Measured properties

formula	refractive index (measured)
Na2HPO4(H2O)7 (at 535 nm, greatest principal value)	1.4552
SrCe(CO3)2(OH)(H2O) (Pnma, at 589 nm, ancylite, least principal value)	1.625
TiO2 (I41/amd, at 589 nm, anatase, least principal value, 293 K)	2.488
BaCl2(H2O)2 (at 589 nm, least principal value, 298 K)	1.629
C0.56H0.42 (amorphous, film, at 633 nm, hydrogenated amorphous carbon, PECVD at 400 C, low ion energy; composition in atomic fractions, 2% unassigned)	1.81
CaAl2Si2O8 (at 589 nm, anorthite, average of mineral's range, middle principal value)	1.585
Ca3Al2(SiO4)3 (Ia-3d, grossularite garnet, gemstone)	1.73
YVO4 (at 1064 nm, Nd-doped laser crystal, along c)	2.1652
V2O5 (at 589 nm, middle principal value)	2.55
InAs (F-43m, zincblende)	3.4
Ba2NaNb5O15 (at 532.1 nm, along b)	2.3655
KCa4B22O32(OH)10Cl(H2O)4 (P1, at 589 nm, volkovskite, greatest principal value)	1.603
ZnS (infrared)	2.22
NaAlSi2O6 (at 589 nm, jadeite, single mean value)	1.66
KB5O8(H2O)4 (at 600 nm, greatest principal value)	1.4859
Fe2(MoO4)3(H2O)8 (at 589 nm, ferrimolybdite, least principal value)	1.72
CaSO4(H2O)2 (at 589 nm, gypsum, greatest principal value, 287 K)	1.5292
Ca2Mg5Si8O22(OH)2 (C2/m, at 589 nm, tremolite, middle principal value)	1.614
Pb5(AsO4)3Cl (P63/m, at 589 nm, mimetite, apatite type, in the basal plane)	2.15
SiC (hexagonal, visible light)	2.7
Be3Al2Si6O18 (at 589 nm, beryl, flux-grown synthetic emerald, Cr-doped, least principal value)	1.561
CdS (at 514.5 nm, in the basal plane)	2.747
CaMg2Cl6(H2O)12 (at 589 nm, tachhydrite, along c)	1.512
GaAs (at 652.4 nm, 298 K)	3.826